Experimental results

[lab-measured] Ni2MnSb (Ni site, for Ni, 4.2 K): hyperfine field = 47 kOe
[lab-measured] EuRu4P12 (Im-3, powder, filled skutterudite, for Eu, 4.2 K): hyperfine field = 398 kOe
[lab-measured] Fe3O4 (at Sn impurity nuclei, for Sn, 300 K): hyperfine field = 211 kOe
[lab-measured] Zn0.256Mn0.679Fe2.066O4 (Fd-3m, ceramic, spinel, octahedral B site, sextet B3; minor oxide additives, for Fe, 298 K): hyperfine field = 341.9 kOe
[lab-measured] Fe2O3 (R-3c, powder, α, annealed at 923 K, for Fe, 298 K): hyperfine field = 515 kOe
[lab-measured] Fe2O3 (R-3c, hematite, mineral in coal, for Fe, 298 K): hyperfine field = 515 kOe
[lab-measured] Y2Co14B (site 16k1, for Co, 4.2 K): hyperfine field = 158.4 kOe
[lab-measured] Pr2Fe17 (18h12 site, for Fe, 85 K): hyperfine field = 266 kOe